Laboratory data

C (polycrystal, graphite, pyrographite, oriented crystallites, along c) was studied experimentally, and its linear thermal expansion coefficient equals 20 10⁻⁶/K.

TaC (ceramic, 298 to 373 K) was studied experimentally, and its linear thermal expansion coefficient equals 5.9 10⁻⁶/K.